When InAs (F-43m, zinc-blende, Varshni fit extrapolated to 0 K, 0 K) is measured, the band gap is 0.42 eV.